Measured properties

composition	unit cell (lab-measured)
TlTa2O5F (Fd-3m, powder, pyrochlore-related, 298 K)	a = 10.48 Å
Li3AuO3 (tetragonal)	a = 9.111 Å, c = 3.576 Å
Cu2CdSnS4 (tetragonal)	a = 5.592 Å
SrCeO3 (GdFeO3-type perovskite, ambient conditions)	a = 6.009 Å, b = 6.148 Å, c = 8.583 Å
U5O13 (orthorhombic)	a = 6.74 Å, b = 31.7 Å, c = 8.27 Å
Y0.5Th0.5Ru3B2 (P6/mmm, hexagonal CeCo3B2 type)	a = 5.499 Å, c = 3.048 Å
CaFeBP2O7(OH)3 (monoclinic)	a = 10.233 Å, b = 8.239 Å, c = 9.159 Å
Ni3(AsO4)2(H2O)8 (annabergite)	a = 10.122 Å, b = 13.284 Å, c = 4.698 Å
Na3Mn3Ti0.25Si8O20(OH)2(H2O)10 (raite)	a = 15.1 Å, b = 17.6 Å, c = 5.29 Å
ThTi2O6 (β, brannerite)	a = 9.822 Å, b = 3.824 Å, c = 7.036 Å
In(H2O)2(BP2O8)(H2O) (hexagonal)	c = 15.894 Å
Cu2Se (orthorhombic, phase coexisting with AgCuSe in Ag0.4Cu1.6Se crystal, 293 K)	a = 4.137 Å, b = 7.022 Å, c = 20.39 Å